Values from experiment

| formula | unit cell, experimental |
|---|---|
| CrSb (P63/mmc, NiAs type) | a = 4.108 Å, c = 5.44 Å |
| Cs2LiAlF6 (2L elpasolite, Cs2LiGaF6 type) | c = 4.99 Å |
| Ni2PSn (Ni2PSn type, annealed at 700 °C, in Ni-P-Sn multiphase sample) | c = 5.09 Å |
| SnO2 (P42/mnm, powder, tetragonal) | a = 4.742 Å, c = 3.189 Å |